In the laboratory, KAlSi3O8 (P-1, microcline, 2p, natural mineral, for Si) shows a core-level binding energy of 102.7 eV.

In the laboratory, GaF3(H2O)3 (F 1s, for F) shows a core-level binding energy of 685.4 eV.

According to lab measurements, Cr2O3 (Cr 2p3/2, component peak on worn CrMoN film surface, for Cr) has a core-level binding energy of 576.8 eV.

According to lab measurements, FeS2 (Pa-3, pyrite, 2p3/2, for S) has a core-level binding energy of 162.5 eV.

In the laboratory, CdO (3d5/2, for Cd, 300 K) shows a core-level binding energy of 404.4 eV.

According to lab measurements, Tm (4p3/2, for Tm) has a core-level binding energy of 332.6 eV.

According to lab measurements, Sb (N1 (4s), for Sb) has a core-level binding energy of 152 eV.

In the laboratory, BaHf0.5Ti0.5O3 (film, 1s, for O) shows a core-level binding energy of 530.5 eV.

According to lab measurements, FeO (film, 2p3/2, approximate, surface oxide on iron and steel, for Fe) has a core-level binding energy of 709.6 eV.

According to lab measurements, Tc (2p1/2, for Tc) has a core-level binding energy of 2793 eV.

According to lab measurements, NaI (1s1/2, relative to conduction band bottom, for Na) has a core-level binding energy of 1073.2 eV.

According to lab measurements, KF (2p3/2, for K) has a core-level binding energy of 293.1 eV.

In the laboratory, Sn (3d5/2, for Sn) shows a core-level binding energy of 484.9 eV.

In the laboratory, K2SiF6 (2p3/2, for K) shows a core-level binding energy of 296.2 eV.

According to lab measurements, Bi2MoO6 (powder, 4f7/2, for Bi) has a core-level binding energy of 159.1 eV.

In the laboratory, K3Mn(NO)(CN)5 (N 1s, nitrosyl nitrogen, for N) shows a core-level binding energy of 399.7 eV.

In the laboratory, Au (4d3/2, for Au) shows a core-level binding energy of 353 eV.

In the laboratory, Bi (4d5/2, metallic Bi contamination on Cu3BiS3 surface, for Bi) shows a core-level binding energy of 440 eV.

According to lab measurements, B2O (tetragonal, 1s, lower of two components, for B) has a core-level binding energy of 187.23 eV.

According to lab measurements, Os (3d3/2, for Os) has a core-level binding energy of 2031 eV.

In the laboratory, SiO2 (amorphous, film, Si 2p, native oxide on Si, for Si) shows a core-level binding energy of 103.6 eV.

In the laboratory, MnO2 (λ (spinel), 2p3/2, second of two components, for Mn) shows a core-level binding energy of 642.8 eV.

According to lab measurements, Ni(OH)2 (P-3m1, β, 2p3/2, uncharged electrode material, C 1s reference 284.6 eV, for Ni) has a core-level binding energy of 856 eV.

According to lab measurements, C3N4 (powder, graphitic, 1s, N-C=N carbon, C-C peak at 284.8 eV, for C) has a core-level binding energy of 288.1 eV.

According to lab measurements, NiO (1s, for O) has a core-level binding energy of 529.5 eV.

According to lab measurements, Lu (4d5/2, for Lu) has a core-level binding energy of 196.6 eV.

According to lab measurements, Ti0.97V0.03O2 (film, 2p3/2, oxygen-deficient film, resistivity 1e-2 ohm cm, for V) has a core-level binding energy of 515 eV.

According to lab measurements, Ta (4d3/2, for Ta) has a core-level binding energy of 239 eV.

In the laboratory, La0.5Sr0.5Fe0.8Ga0.2O3 (film, O 1s, bulk oxide component from curve fit, oxygen-deficient (3-delta), for O) shows a core-level binding energy of 528.7 eV.

In the laboratory, V2O5 (1s, C 1s = 285.0 eV reference, for O) shows a core-level binding energy of 530.7 eV.

According to lab measurements, TiO2 (film, Ti 2p1/2, for Ti) has a core-level binding energy of 464.7 eV.

In the laboratory, Cu3BiS3 (wittichenite, 4f7/2, after surface cleaning, for Bi) shows a core-level binding energy of 158.19 eV.